Experimental results

formula	ordered moment (measured) [μB]
LaMnSi2 (Cmcm, TbFeSi2 type, for Mn)	2.07
La2CuO4 (antiferromagnetic state, for Cu)	0.5
USb (for U, 78 K)	2.78
Tm (hexagonal, for Tm)	7
PrCo4B (P6/mmm, 6i site, for Co, 2 K)	0.7
YBa2Cu2.97Fe0.03O6.2 (saturation, M1 site (Cu1 chains), site average with Fe, for Cu)	0.04
Mn4N0.75C0.25 (corner site, for Mn, 298 K)	3.53
MnTe (P63/mmc, NiAs type, for Mn)	5
Nd2Fe14BH4 (P42/mnm, 16k1 site, for Fe, 300 K)	2.2
Ho (P63/mmc, hcp, screw component of conical structure, below 20 K, for Ho, in the basal plane)	9.5
TbCrO3 (orthorhombic perovskite, for Cr)	2.9
LaMnO3 (for Mn)	3.5